Values from experiment

According to lab measurements, Mg2SiO4 (forsterite, Fe-Mg interdiffusion, for Fe, along c, 1173 to 1373 K) has a diffusion prefactor D0 of 0.0041 cm²/s.
In the laboratory, Nb (Im-3m, bcc, for N) shows a diffusion prefactor D0 of 0.026 cm²/s.
In the laboratory, Nb (α, for H, 273 to 573 K) shows a diffusion prefactor D0 of 0.0005 cm²/s.
According to lab measurements, Ni (below Curie temperature, for H) has a diffusion prefactor D0 of 0.00476 cm²/s.
According to lab measurements, Fe (Im-3m, α, bcc, paramagnetic range, for Fe) has a diffusion prefactor D0 of 1.77 cm²/s.
In the laboratory, Fe (Fm-3m, γ, approximate value, for Mn) shows a diffusion prefactor D0 of 0.57 cm²/s.
According to lab measurements, Ce (δ, for Ag, 996 to 1049 K) has a diffusion prefactor D0 of 0.12 cm²/s.
In the laboratory, Si (positive vacancy component, for Ga) shows a diffusion prefactor D0 of 28.5 cm²/s.
In the laboratory, Fe (Im-3m, bcc, paired with paramagnetic Q 243.5 kJ/mol, for W) shows a diffusion prefactor D0 of 1.6 cm²/s.
According to lab measurements, ZnFe2O4 (self-diffusion, for Fe, 1023 to 1573 K) has a diffusion prefactor D0 of 850 cm²/s.
In the laboratory, Fe3O4 (magnetite, self-diffusion, for Fe, 1023 to 1273 K) shows a diffusion prefactor D0 of 5.2 cm²/s.
According to lab measurements, InAs (F-43m, zincblende, for Cd) has a diffusion prefactor D0 of 0.00074 cm²/s.
In the laboratory, Fe0.1Ni0.9 (Fm-3m, gamma, chemical interdiffusion, for Ni, 1273 to 1563 K) shows a diffusion prefactor D0 of 49.5 cm²/s.
According to lab measurements, Pd (for H, 473 to 973 K) has a diffusion prefactor D0 of 0.0043 cm²/s.
According to lab measurements, Zr (polycrystal, α, possible grain-boundary influence, for Rb, 1033 to 1136 K) has a diffusion prefactor D0 of 117 cm²/s.
According to lab measurements, Ni0.957Co0.043 (for Ni, 1486 to 1641 K) has a diffusion prefactor D0 of 2.86 cm²/s.
In the laboratory, Mg (for Cd, in the basal plane, 733 to 898 K) shows a diffusion prefactor D0 of 0.46 cm²/s.
In the laboratory, Cu (Fm-3m, fcc, for Ni) shows a diffusion prefactor D0 of 1.9 cm²/s.
In the laboratory, NbN (Fm-3m, polycrystal, rock-salt, chemical diffusion, for N, 1783 to 2308 K) shows a diffusion prefactor D0 of 21000 cm²/s.
In the laboratory, Si (self-interstitial contribution only, not multiplied by correlation factor, intrinsic conditions, for Si, 973 to 1523 K) shows a diffusion prefactor D0 of 2980 cm²/s.
According to lab measurements, FeO (polycrystal, for Fe, 970 to 1270 K) has a diffusion prefactor D0 of 0.014 cm²/s.
According to lab measurements, Si (for As, 1368 to 1653 K) has a diffusion prefactor D0 of 0.32 cm²/s.
In the laboratory, Al0.9990Si0.0010 (polycrystal, for Zn, 673 to 837 K) shows a diffusion prefactor D0 of 0.3 cm²/s.
In the laboratory, ZnTe (self-diffusion, Te-saturated, for Te, 1023 to 1243 K) shows a diffusion prefactor D0 of 20000 cm²/s.
According to lab measurements, Cu3Au (ordered alloy, below ordering temperature, for Au) has a diffusion prefactor D0 of 3.15 cm²/s.
In the laboratory, ZnS (P63mc, wurtzite, for Zn, 1213 to 1303 K) shows a diffusion prefactor D0 of 15000 cm²/s.
In the laboratory, Ti (polycrystal, beta, for Zr, 1193 to 1773 K) shows a diffusion prefactor D0 of 0.0047 cm²/s.
According to lab measurements, Ti (for N) has a diffusion prefactor D0 of 0.96 cm²/s.
According to lab measurements, Be (P63/mmc, hcp, self-diffusion, for Be, in the basal plane) has a diffusion prefactor D0 of 0.52 cm²/s.
According to lab measurements, Mg3Al2(SiO4)3 (pyrope, for Mg, 1023 to 1173 K) has a diffusion prefactor D0 of 9.8e-05 cm²/s.
In the laboratory, V (Im-3m, bcc, for V, 1323 to 1823 K) shows a diffusion prefactor D0 of 1.79 cm²/s.
In the laboratory, As2Se3 (amorphous, range extends above glass softening temperature, for Ag, 353 to 483 K) shows a diffusion prefactor D0 of 3 cm²/s.